Measured properties

[measured] Fe0.813Al0.187 (10 wt% Al, well-annealed, provisional value, 293 K): linear thermal expansion coefficient = 11.5 10⁻⁶/K
[measured] SiO2 (quartz, in the basal plane, 500 K): linear thermal expansion coefficient = 19.5 10⁻⁶/K
[measured] Pu (at STP): linear thermal expansion coefficient = 54 10⁻⁶/K
[measured] LiIO3 (along c): linear thermal expansion coefficient = 48 10⁻⁶/K
[measured] Nb3Sn (293 K): linear thermal expansion coefficient = 7.2 10⁻⁶/K
[measured] Ge (1100 K): linear thermal expansion coefficient = 8.73 10⁻⁶/K
[measured] CaCO3 (R-3c, calcite, along a, 297 to 1173 K): linear thermal expansion coefficient = -2.8 10⁻⁶/K
[measured] Ni0.78Cr0.22 (nichrome, 20 wt% Cr): linear thermal expansion coefficient = 14 10⁻⁶/K
[measured] Zr (polycrystal, hcp, drawn wire, textured, along wire axis): linear thermal expansion coefficient = 6.3 10⁻⁶/K
[measured] BaFe12O19 (ceramic): linear thermal expansion coefficient = 10 10⁻⁶/K
[measured] Na2CaTh(Si8O20) (cubic, 1173 K): linear thermal expansion coefficient = 8.2 10⁻⁶/K
[measured] Ti73.1Nb23Zr2Ta0.7O1.2 (polycrystal, β, approximate; cold rolled then annealed at 1023 K; same along rolling and transverse directions): linear thermal expansion coefficient = 7 10⁻⁶/K
[measured] Mg (polycrystal, 273 to 373 K): linear thermal expansion coefficient = 25.6 10⁻⁶/K
[measured] Y0.94Tm0.06AlO3 (6 at% Tm-doped YAP, along a): linear thermal expansion coefficient = 11.95 10⁻⁶/K
[measured] Pb (Fm-3m, fcc, mean coefficient, 293 to 573 K): linear thermal expansion coefficient = 31.3 10⁻⁶/K
[measured] NiAl2O4 (spinel, listed for 800 °C): linear thermal expansion coefficient = 8.1 10⁻⁶/K
[measured] LaCr0.9Ni0.1O3 (ceramic): linear thermal expansion coefficient = 10.1 10⁻⁶/K
[measured] NaCl (300 K): linear thermal expansion coefficient = 40 10⁻⁶/K
[measured] Cd (in the basal plane, 293 to 373 K): linear thermal expansion coefficient = 18.9 10⁻⁶/K
[measured] In (400 K): linear thermal expansion coefficient = 38.5 10⁻⁶/K
[measured] Co (electrodeposited, 273 to 1173 K): linear thermal expansion coefficient = 14.5 10⁻⁶/K
[measured] Sn (293 K): linear thermal expansion coefficient = 23.4 10⁻⁶/K
[measured] SiC (ceramic, commercial dense grade Ceralloy 146A, 293 to 1273 K): linear thermal expansion coefficient = 5.1 10⁻⁶/K
[measured] ZrSi (approximate value, 473 to 1273 K): linear thermal expansion coefficient = 8 10⁻⁶/K
[measured] Cr0.65Mo0.35 (well-annealed alloy, provisional values, 800 K): linear thermal expansion coefficient = 9.5 10⁻⁶/K
[measured] Si (240 K): linear thermal expansion coefficient = 2.07 10⁻⁶/K
[measured] Pt: linear thermal expansion coefficient = 9.75 10⁻⁶/K
[measured] KI (873 K): linear thermal expansion coefficient = 71.5 10⁻⁶/K
[measured] Cd3P2 (300 K): linear thermal expansion coefficient = 9.63 10⁻⁶/K
[measured] Ge0.05Se0.95 (amorphous): linear thermal expansion coefficient = 45.5 10⁻⁶/K
[measured] UP2O7 (mean over range, isotropic material, 873 to 1773 K): linear thermal expansion coefficient = -6.3 10⁻⁶/K
[measured] LiAlSiO4 (β-eucryptite, Al/Si disordered, crystallised from glass, along c, 20 to 298 K): linear thermal expansion coefficient = -8.53 10⁻⁶/K